Reported measurements

composition, source, unit cell
"TiMo1.96 (Im-3m, powder, bcc, nominal composition, hydrogen-free, annealed, 298 K)", experimental, a = 3.161 Å
"In4(P2S6)3 (monoclinic, low-temperature, setting with a and c interchanged)", experimental, "a = 18.23 Å, b = 10.5 Å, c = 6.83 Å"
"TiBr4 (cubic, SnI4 type)", experimental, a = 11.25 Å
Mn4Be3(SiO4)3S (helvine), experimental, a = 8.291 Å
"NdMnO3 (powder, orthorhombic perovskite, 298 K)", experimental, a = 5.424 Å
Ba3Mn2Fe24O41 (Z-type hexaferrite), experimental, "a = 5.88 Å, c = 52.8 Å"
"K0.455Na0.455Li0.09Nb0.91Bi0.09O3 (ceramic, perovskite, monoclinic cell)", experimental, "a = 3.97 Å, b = 3.957 Å, c = 3.994 Å"
Al2.9Si3.1N5.1O2.9 (β), experimental, "a = 7.668 Å, c = 2.966 Å"